Experimental results

As measured, CaSO4 (anhydrite) is found to have a shear modulus of 31 GPa.
As measured, Al2O3 (sapphire, from sound speeds about 58 deg to c axis) is found to have a shear modulus of 179 GPa.
Ce (0 K) was studied experimentally, and its shear modulus equals 13.5 GPa.
PbMo6S8 (Chevrel, transverse elastic constant cT, 100 K) was studied experimentally, and its shear modulus equals 21.4 GPa.